Laboratory data

composition, source, unit cell
"LiEu0.45Gd0.5Sm0.05(WO4)2 (I41/a, powder, scheelite, 298 K)", lab-measured, "a = 5.204 Å, c = 11.271 Å"
CaS2O6(H2O)4, lab-measured, "a = 12.41 Å, c = 18.72 Å"
"NdSrNiO4 (I4/mmm, K2NiF4 type)", lab-measured, "a = 3.786 Å, c = 12.26 Å"
LuB4 (tetragonal), lab-measured, "a = 7.036 Å, c = 3.974 Å"
In(OH)F2, lab-measured, "a = 5.78 Å, b = 5.157 Å, c = 3.874 Å"
"PrBa2Cu2.7Fe0.3O7 (ceramic, oxygen content 7-δ)", lab-measured, "a = 3.917 Å, b = 3.919 Å, c = 11.739 Å"
"Bi2Ca8(VO4)6O2 (P63, apatite)", lab-measured, "a = 9.819 Å, c = 7.033 Å"
"CaPb3Al2Si10O27(H2O)3 (P-31c, wickenburgite)", lab-measured, "a = 8.56 Å, c = 20.19 Å"
"NbO (Pm-3m, NbO type, 300 K)", lab-measured, a = 4.21 Å
"CsCo(SO4)2(H2O)12 (Pa-3, α-alum)", lab-measured, a = 12.292 Å
EuSO4 (powder), lab-measured, c = 6.87 Å
"Rb2KC60 (fcc, sample No. 1 of same nominal composition)", lab-measured, a = 14.336 Å
Cr3Se4 (monoclinic), lab-measured, "a = 6.299 Å, b = 3.607 Å, c = 11.731 Å"
Pb7Sb4S13, lab-measured, "a = 23.67 Å, b = 25.55 Å, c = 4 Å"
Ti0.96Mo0.04 (α″ martensite (orthorhombic)), lab-measured, "a = 3.001 Å, c = 4.657 Å"
"SrCoO3 (perovskite, doubled cubic or pseudocubic cell, 8 ABX3 formulas)", lab-measured, a = 7.725 Å
"Ca3V8O22(H2O)15 (I41/amd, sherwoodite)", lab-measured, "a = 27.8 Å, c = 13.8 Å"
"Ba4CeMn3O12 (R-3m, 12R)", lab-measured, "a = 5.798 Å, c = 28.607 Å"
PuSi (FeB type), lab-measured, "a = 7.933 Å, b = 3.847 Å, c = 5.727 Å"
"Pb6K4(PO4)4(SO4)2 (P63/m, apatite)", lab-measured, "a = 9.839 Å, c = 7.335 Å"
"Ho2Co7B3 (P6/mmm, 298 K)", lab-measured, c = 12.88 Å
Zr2Al3 (orthorhombic), lab-measured, "a = 9.601 Å, b = 13.906 Å, c = 5.57 Å"
Hf2SnC, lab-measured, "a = 3.32 Å, c = 14.388 Å"
ErSI (hexagonal), lab-measured, "a = 10.61 Å, c = 4.13 Å"
Li2CoSiO4 (P2_1/n), lab-measured, "a = 6.284 Å, b = 10.686 Å, c = 5.018 Å"
"Mg0.97Ag0.03 (P63/mmc, δ, hcp (A3))", lab-measured, "a = 3.2 Å, c = 5.18 Å"
"U (orthorhombic, 298 K)", lab-measured, "a = 2.858 Å, c = 4.955 Å"
Pb3Te0.667Ga3.334Si1.999O14 (trigonal), lab-measured, "a = 8.385 Å, c = 5.074 Å"
K6Cu2B4P8O28(OH)6 (monoclinic), lab-measured, "a = 9.618 Å, b = 17.55 Å, c = 9.42 Å"
Pd3Pb2Se2 (hexagonal axes), lab-measured, c = 14.6 Å
"NdFe11TiN (I4/mmm, polycrystal, annealed then nitrided, nominal N content)", lab-measured, a = 8.734 Å
"Na2Al2Si3O10(H2O)2 (natrolite, orthorhombic)", lab-measured, "a = 18.3 Å, b = 18.63 Å, c = 6.6 Å"